InAs (direct, 300 K) by measurement -> band gap 0.4 eV
AlSb (indirect, at or near helium temperature, optical absorption, 4 K) by measurement -> band gap 1.6 eV
GaAs (298 K) by measurement -> band gap 1.4 eV
CuAlSe2 (thermal gap, 300 K) by measurement -> band gap 2.7 eV
CdS (P63mc, wurtzite) by measurement -> band gap 2.6 eV
Si (indirect, 0 K value of fit to measured temperature dependence, 0 K) by measurement -> band gap 1.2 eV
PbSe (77 K) by measurement -> band gap 0.2 eV
CdSe (direct, approximate) by measurement -> band gap 1.7 eV